Values from experiment

## ErTl (Pm-3m, CsCl type, 298 K)
Measured results
unit cell: a = 3.715 Å

## Mn2VAl (Fm-3m, polycrystal, L2_1 Heusler, annealed, 298 K)
Measured results
unit cell: a = 5.897 Å

## Al2O3 (γ, cubic cell)
Measured results
unit cell: a = 7.9 Å

## BN (c-BN, 298 K)
Measured results
unit cell: a = 3.616 Å

## NbSnS2 (P63/mmc, powder)
Measured results
unit cell: a = 3.324 Å, c = 17.37 Å

## Pb0.40Nb6Se8 (hexagonal)
Measured results
unit cell: a = 10.004 Å

## Na2MnPO4F (monoclinic)
Measured results
unit cell: a = 13.694 Å, b = 5.305 Å, c = 13.708 Å

## CuFe2O4 (tetragonal)
Measured results
unit cell: a = 8.22 Å, c = 8.7 Å